What is the gap of BeAl₂O₄? It is 9.0 eV. The gap of Zr₂Al is 0 eV, as it is metallic. With a gap of approximately 6.0 eV, Ca₃Al₂Ge₃O₁₂ is an insulator. UPd₂Al₃ has a gap of 0 eV. It is a metal. ZrAl₃ is a metal, with no gap. Co₂CrAl has no gap: it is a metal.